As measured, As2Se3 (at 620 nm, along c) is found to have an extinction coefficient of 0.082.

As measured, Zn (at 589.3 nm) is found to have an extinction coefficient of 4.7.

TiO2 (P42/mnm, at 266 nm, rutile, bulk, in the basal plane, 298 K) was studied experimentally, and its extinction coefficient equals 1.7.

As measured, Ni (at 633 nm) is found to have an extinction coefficient of 3.7.

As measured, Au (at 620 nm) is found to have an extinction coefficient of 3.2.

In (film, at 650 nm, 295 K) was studied experimentally, and its extinction coefficient equals 5.4.

GaP (at 1000 nm) was studied experimentally, and its extinction coefficient equals 0.0001.

As measured, Si (at 410 nm) is found to have an extinction coefficient of 0.17.

As measured, Mo (at 633 nm) is found to have an extinction coefficient of 3.5.

Pd (film, at 550 nm, indicative, varies with preparation) was studied experimentally, and its extinction coefficient equals 3.8.

Pb (film, at 10000 nm, 293 K) was studied experimentally, and its extinction coefficient equals 37.

As measured, Pd2Si (at 167.5 nm, in the basal plane) is found to have an extinction coefficient of 0.98.